- SiO2 (quartz, at 1 bar, treated as hexagonal with C14 neglected): elastic constant C13 (measured) 13.2 GPa
- CaMg(SiO3)2 (monoclinic, unique axis along z): elastic constant C13 (measured) 84 GPa
- CaMoO4: elastic constant C13 (measured) 48.43 GPa
- UPt3 (P63/mmc, hexagonal, 300 K): elastic constant C13 (measured) 170 GPa
- BaSO4 (baryte): elastic constant C13 (measured) 31.7 GPa
- H2O (ice, hexagonal, 268 K): elastic constant C13 (measured) 5.81 GPa
- BaTiO3 (ceramic, poled ceramic, 3 along poling axis): elastic constant C13 (measured) 66 GPa
- ZrSiO4 (I41/amd, zircon, nonmetamict, 298 K): elastic constant C13 (measured) 149 GPa